composition	cohesive energy (experimental) [kJ/mol]
Sm (rhombohedral, heat of sublimation, 298 K)	221
Er (heat of atomisation)	317
Ca (standard enthalpy of sublimation, not 0 K)	177
Os (standard enthalpy of atomisation, 298 K)	787
Ag (standard enthalpy of atomisation)	286
Eu (enthalpy of atomization at 298 K, 298 K)	175
C (diamond, 0 K)	711
Nb (enthalpy of atomization at 298 K, 298 K)	726
Cr (atomisation enthalpy at 298 K, 298 K)	398
Cu (standard atomisation enthalpy at 298 K, 298 K)	339
Cu (heat of sublimation)	338
BaSO4 (enthalpy of atomisation at 298.15 K, 298 K)	2930
Tm (atomisation enthalpy at 298 K, from standard state, 298 K)	247
Xe (solid, standard sublimation enthalpy)	16
Gd (heat of sublimation)	399
Ho (enthalpy of formation of monatomic gas)	301
Cr (enthalpy of sublimation)	397
Cu (enthalpy of atomization)	338
SnCl2 (standard enthalpy of atomisation at 298 K, 298 K)	871
Sb (enthalpy of atomization at 298 K, 298 K)	259
In (0 K)	244
P	332
Ti (standard atomization enthalpy)	469
BeO (atomization energy of the solid, per formula unit)	1180
Fe (atomisation enthalpy at 298 K, 298.15 K)	416
Ta (bcc, enthalpy of formation of the gas, 298 K)	782
Np (enthalpy of atomisation)	465
Am (P63/mmc, double-hexagonal close packed, enthalpy of vaporization at 298 K, 298 K)	284
Sr (atomisation enthalpy at 298 K, from the element's standard state, 298 K)	164
Hf (sublimation enthalpy at 298.15 K, 298 K)	619
Ho (hexagonal, enthalpy of sublimation)	301
Zn (enthalpy of atomisation at 25 C, 298 K)	130